Nb4NiSi has an energy gap of 0 eV. It is a metal.

Pt0.5Ni0.5 has an energy gap of 0 eV. It is a metal.